Values from experiment

## LiI (89 to 194 K)
Measured results
volume thermal expansion coefficient: 141 10⁻⁶/K

## Mg2SiO4 (Pnma, forsterite, 298 K)
Measured results
volume thermal expansion coefficient: 27.7 10⁻⁶/K

## Al2SiO5 (sillimanite, 298 to 1273 K)
Measured results
volume thermal expansion coefficient: 13.3 10⁻⁶/K

## H2O (hexagonal ice, 250 K)
Measured results
volume thermal expansion coefficient: 126.3 10⁻⁶/K

## K0.7Na0.3AlSi3O8 (hollandite-II, P-V-T fit extrapolated to zero pressure, V0=239.4 A3 fixed, 300 to 1700 K)
Measured results
volume thermal expansion coefficient: 32 10⁻⁶/K

## BaTiO3 (cubic perovskite, above 393 K, 1000 K)
Measured results
volume thermal expansion coefficient: 44 10⁻⁶/K

## Sn (β, 273 K)
Measured results
volume thermal expansion coefficient: 59.8 10⁻⁶/K

## Al (293 K)
Measured results
volume thermal expansion coefficient: 67.8 10⁻⁶/K

## AlO(OH) (diaspore, 298 K)
Measured results
volume thermal expansion coefficient: 35.7 10⁻⁶/K

## H2O (ice I, 253 to 263 K)
Measured results
volume thermal expansion coefficient: 156 10⁻⁶/K

## Pu (298 K)
Measured results
volume thermal expansion coefficient: 165 10⁻⁶/K

## BaTiO3 (cubic, 393 K)
Measured results
volume thermal expansion coefficient: 29.4 10⁻⁶/K

## RbBr (fcc, 300 K)
Measured results
volume thermal expansion coefficient: 111 10⁻⁶/K

## KF (Fm-3m, B1, 194 to 273 K)
Measured results
volume thermal expansion coefficient: 100 10⁻⁶/K

## W (bcc)
Measured results
volume thermal expansion coefficient: 13 10⁻⁶/K

## Al2O3
Measured results
volume thermal expansion coefficient: 16 10⁻⁶/K

## RbI
Measured results
volume thermal expansion coefficient: 119 10⁻⁶/K

## Sb (273 to 373 K)
Measured results
volume thermal expansion coefficient: 31.7 10⁻⁶/K

## Sb (rhombohedral, from measured linear coefficients, 293 to 303 K)
Measured results
volume thermal expansion coefficient: 31.48 10⁻⁶/K

## KClO3 (195 to 294 K)
Measured results
volume thermal expansion coefficient: 220 10⁻⁶/K

## Mg2SiO4 (forsterite, 293 to 673 K)
Measured results
volume thermal expansion coefficient: 32.6 10⁻⁶/K

## BeO (P63mc, wurtzite)
Measured results
volume thermal expansion coefficient: 18 10⁻⁶/K

## CaF2 (fluorite, 313 K)
Measured results
volume thermal expansion coefficient: 57.4 10⁻⁶/K

## Al0.8Ga0.2PO4 (C2221, powder, low-cristobalite)
Measured results
volume thermal expansion coefficient: 79.1 10⁻⁶/K

## Cd (293 to 423 K)
Measured results
volume thermal expansion coefficient: 87.5 10⁻⁶/K

## Mn2SiO4 (500 K)
Measured results
volume thermal expansion coefficient: 27.7 10⁻⁶/K

## Ca0.5Zr2(PO4)3 (powder, NZP type, 298 to 1273 K)
Measured results
volume thermal expansion coefficient: 2.55 10⁻⁶/K

## Zr (Hf content below 0.01%, 873 K)
Measured results
volume thermal expansion coefficient: 28.46 10⁻⁶/K

## NaClO3 (cubic, 298 K)
Measured results
volume thermal expansion coefficient: 132.9 10⁻⁶/K

## Li (298 K)
Measured results
volume thermal expansion coefficient: 158 10⁻⁶/K

## Ho5Co6Sn18 (I41/acd, polycrystal, Tb5Rh6Sn18 type, 295 to 753 K)
Measured results
volume thermal expansion coefficient: 33.3 10⁻⁶/K

## SiO2 (P42/mnm, stishovite)
Measured results
volume thermal expansion coefficient: 13.1 10⁻⁶/K